Experiments find that GaP (isoelectronic trap, for Zn-O complex) has a defect level below the conduction band of 0.3 eV.
Experiments find that Si (S0 level (neutral sulfur), donor, thermal emission activation energy, for S) has a defect level below the conduction band of 0.3 eV.